Experimental results

## Ge (longitudinal)
Experimental results
electron mass: 1.5 m_e

## In0.53Ga0.47As (film, surface accumulation layer subband, n-type, 4.2 K)
Experimental results
electron mass: 0.042 m_e

## InAs (density-of-states, per valley, 300 K)
Experimental results
electron mass: 0.024 m_e

## Bi0.9Sb0.1 (1e+14 carriers per cm³, cyclotron mass at Fermi level, L-point ellipsoid axis, along C2)
Experimental results
electron mass: 0.019 m_e

## SiC (P63mc, 6H, density-of-states, all six valleys)
Experimental results
electron mass: 2.3 m_e

## Ge (Fd-3m, diamond, transverse, 300 K)
Experimental results
electron mass: 0.082 m_e

## AlAs (X valley, recommended value, longitudinal)
Experimental results
electron mass: 0.97 m_e

## InSb (cubic)
Experimental results
electron mass: 0.014 m_e